Na2SrSnS4 has a band gap of about 3.12 eV.

For La3Ir4Sn13, the band gap is zero.